Values from experiment

compound, source, piezoelectric coefficient d22 [pC/N]
LiTaO3, measured, 7.5